Experimental results

composition	unit cell (measured)
ZnH2P2O7	a = 9.66 Å, b = 12.65 Å, c = 9.099 Å
Co1.76Ge (P63/mmc, NiAs type)	a = 3.932 Å, c = 5.014 Å
ZrMn2 (P63/mmc, C14)	a = 5.016 Å
HBr (cubic, molecular centres on fcc lattice, 115 K)	a = 5.8 Å
Na3Li(SO4)2(H2O)6 (R3c)	a = 8.44 Å, c = 30.19 Å
VSe (hexagonal)	a = 3.587 Å, c = 5.989 Å
Ni2FeS4 (Fd-3m, spinel)	a = 9.445 Å
Cd3Al2Ge3O12 (Ia-3d, powder, garnet)	a = 12.068 Å
LuFe11TiC (I4/mmm, ThMn12 type)	a = 8.55 Å, c = 4.78 Å
Cs3UF7 (Fm-3m, cubic)	a = 9.9 Å
NdFeAsO (tetragonal ZrCuSiAs type)	a = 3.976 Å
Ba(NH2)2	a = 8.951 Å, b = 12.67 Å, c = 7.037 Å